In the laboratory, Co0.5Ni0.5 (polycrystal, for Fe, 1273 to 1523 K) shows a diffusion prefactor D0 of 125 cm²/s.
According to lab measurements, Ag0.564Mg0.436 (β, joint fit for 43.6 and 43.8 at.% Mg, for Ag, 873 to 973 K) has a diffusion prefactor D0 of 0.309 cm²/s.